Some typical values of the band gap are 0 eV for AuGa2 and 3.3 eV for GaInO3.